CePtSi2 is a metal, with no band gap.

Magnesium silicon phosphide (MgSiP2) possesses a band gap of 2.03 eV.